Reported measurements

compound	electronic permittivity (measured)
Si	11.6
BaS (Fm-3m, rock-salt)	4.64
CdS	5.26
PbTe (electronic contribution only)	30